## Na0.475Bi0.475Ba0.05TiO3 (rhombohedral, [001]c-poled, multidomain)
Lab-measured results
piezoelectric coefficient d31: -113 pC/N

## BaTiO3 (ceramic, poled)
Lab-measured results
piezoelectric coefficient d31: -56 pC/N

## Pb0.99Mo0.01Zr0.57Ti0.42O3 (ceramic, sintered in oxygen, poled at 4 MV/m)
Lab-measured results
piezoelectric coefficient d31: -52 pC/N

## BeO (P63mc, wurtzite)
Lab-measured results
piezoelectric coefficient d31: -0.12 pC/N

## AlN (representative bulk value)
Lab-measured results
piezoelectric coefficient d31: -2.6 pC/N

## BaTiO3 (ceramic, 298 K)
Lab-measured results
piezoelectric coefficient d31: -78 pC/N

## Pb0.6Ba0.4Nb2O6 (ceramic)
Lab-measured results
piezoelectric coefficient d31: -43.4 pC/N

## Bi0.47Na0.47Ba0.06TiO3 (ceramic, perovskite, poled; magnitude only)
Lab-measured results
piezoelectric coefficient d31: 40 pC/N

## ZnS (hexagonal 6 mm, 298 K)
Lab-measured results
piezoelectric coefficient d31: -1.13 pC/N

## Hf0.5Zr0.5O2 (film, effective, converse effect)
Lab-measured results
piezoelectric coefficient d31: -3.1 pC/N

## Pb0.85Ca0.05Sr0.10Ti0.90Fe0.10O3 (ceramic, poled at 6 kV/mm)
Lab-measured results
piezoelectric coefficient d31: -13 pC/N

## Ba0.92Ca0.08TiO3 (ceramic, poled, magnitude printed without sign, 298 K)
Lab-measured results
piezoelectric coefficient d31: -58 pC/N